Measured properties

Q: What unit cell has been measured for Cu2ZnGeS4 (tetragonal)?
A: c = 10.492 Å.

Task: give the experimental result for UGa3 (Pm-3m, Cu3Au type).
Answer: unit cell a = 4.248 Å

Task: give the experimental result for Mn3Bi (R-3m).
Answer: unit cell a = 4.49 Å, c = 19.97 Å

Q: What unit cell has been measured for (PbS)1.13TaS2 (misfit layer, PbS sublattice of misfit compound)?
A: a = 5.825 Å, b = 5.779 Å, c = 23.96 Å.

Task: give the experimental result for Si2S2Cl4 (monoclinic, 138 K).
Answer: unit cell a = 6.998 Å, b = 6.317 Å, c = 9.732 Å

Task: give the experimental result for CsZnGdTe3 (orthorhombic, 153 K).
Answer: unit cell a = 4.416 Å, b = 16.715 Å, c = 11.699 Å

Q: What unit cell has been measured for CaNaBeSi2O6F (I-4, meliphanite)?
A: a = 10.516 Å, c = 9.887 Å.

Task: give the experimental result for SnMo6Se8 (R-3, rhombohedral, hexagonal axes).
Answer: unit cell a = 9.56 Å, c = 11.83 Å